Band gap
- La2Rh3Si5: 0 eV
- MoRh2: 0 eV